## (NH4)2HgNi(NO2)6
Experimental results
unit cell: a = 10.46 Å

## Na(ClO3)0.10(BrO3)0.90 (303 K)
Experimental results
unit cell: a = 6.701 Å